Values from experiment

| formula | refractive index, lab-measured |
|---|---|
| CaSO4(H2O)2 (gypsum, average over directions) | 1.5 |
| Tl2Zn(SO4)2(H2O)6 (at 589 nm, Tutton's salt, least principal value) | 1.6 |
| Si3N4 (amorphous, at 193 nm) | 2.7 |
| HgS (at 633 nm, trigonal, class 32, along c) | 3.2 |
| PbS (wavelengths above 3 um, 298 K) | 4.1 |
| Mg6Fe2(OH)16CO3(H2O)4 (at 589 nm, pyroaurite, in the basal plane) | 1.6 |
| CaB3O5OH (at 589 nm, middle principal value) | 1.6 |
| Ge2Sb2.5Te5 (amorphous, film, at 650 nm) | 4.2 |
| CaMnSiO4 (Pnma, at 589 nm, glaucochroite, least principal value) | 1.7 |
| Mn3(AsO4)2(H2O)4 (at 589 nm, sterlinghillite, minor Zn, Mg, Fe, along c) | 1.7 |
| InP (at 632.8 nm) | 3.5 |
| ZnMn2O4 (at 589 nm, hetaerolite, along c) | 2.1 |
| BaB2O4 (β, in the basal plane) | 1.7 |
| Ca(H2PO4)2 (at 589 nm, triclinic, greatest principal value) | 1.6 |
| PbCl2 (Pnma, at 589 nm, C23, least principal value) | 2.2 |
| Mg2Al4Si5O18 (at 589 nm, cordierite, greatest principal value) | 1.5 |
| H2NaZn3(AsO4)3 (at 589 nm, greatest principal value) | 1.8 |
| Mg2Al2SiO5(OH)4 (P6, at 589 nm, amesite, natural twinned crystal, strain biaxiality, greatest principal value) | 1.6 |
| CaCO3 (R-3c, at 214.4 nm, calcite, in the basal plane, 291 K) | 1.8 |
| AgGaS2 (I-42d, at 1200 nm, along c) | 2.4 |
| Be3Al2Si6O18 (P6/mcc, at 589 nm, beryl, natural mineral, in the basal plane) | 1.6 |
| LiTaO3 (at 1058 nm, along c) | 2.1 |
| Si3N4 (amorphous, film, LPCVD film, contains 4-8 at% H) | 2 |
| Hg2Cl2 (I4/mmm, at 589 nm, calomel, along c) | 2.7 |